When Cu2SO5 (C2/m, at 589 nm, dolerophanite, greatest principal value) is measured, the refractive index is 1.88.
When BaTiO3 (at 632.8 nm, tetragonal, in the basal plane) is measured, the refractive index is 2.412.